| composition | bulk modulus [GPa], measured |
|---|---|
| Fe2SiO4 (Pnma, fayalite, adiabatic, Hashin-Shtrikman average of single-crystal moduli, 360 K) | 135.2 |